Measured properties

Nb0.478Zr0.262Ta0.260 (bcc) by measurement -> superconducting temperature 9.9 K
Nb3Sn (zero field) by measurement -> superconducting temperature 18 K
Bi2Sr2Ca0.7Y0.3Cu2O8.30 by measurement -> superconducting temperature 86 K
Th (Fm-3m, fcc) by measurement -> superconducting temperature 1.374 K
Sr0.88Nd0.12CuO2 (P4/mmm, infinite layer, optimum doping) by measurement -> superconducting temperature 45 K
Ti0.9Ir0.1 (bcc) by measurement -> superconducting temperature 4 K
Na2RbC60 by measurement -> superconducting temperature 3.5 K
UPt3 (hexagonal, approximate, double transition, zero field) by measurement -> superconducting temperature 0.5 K
Tc0.957Ru0.043 (hcp) by measurement -> superconducting temperature 7.07 K
InLa3 (Pm-3m, L1_2) by measurement -> superconducting temperature 10.4 K
Lu0.275Rh0.725 (Fd-3m, C15) by measurement -> superconducting temperature 1.27 K
MgB2 (film, highest reported in thin films) by measurement -> superconducting temperature 41 K
W3Ru2 by measurement -> superconducting temperature 4.67 K
Ti0.99Rh0.01 (hexagonal) by measurement -> superconducting temperature 0.9 K
TmRh4B4 (upper end of transition width, zero pressure) by measurement -> superconducting temperature 9.8 K
(V0.998La0.002)3Si (Pm-3n, Cr3Si type) by measurement -> superconducting temperature 16.48 K
PbTa3 (Pm-3n, A15, formed under high pressure and temperature) by measurement -> superconducting temperature 17 K
Nb3Si (Pm-3n, A15, onset, metastable, made by explosive compression) by measurement -> superconducting temperature 18 K
TaN by measurement -> superconducting temperature 9.5 K
Ti0.5Zr0.5 (α^m (martensitic), as-cast) by measurement -> superconducting temperature 1.6 K
Bi2Pd by measurement -> superconducting temperature 1.7 K
Ru (hexagonal) by measurement -> superconducting temperature 0.51 K
Nb (film, 13 nm thick wire array, disordered film) by measurement -> superconducting temperature 3.56 K
Nb by measurement -> superconducting temperature 8.9 K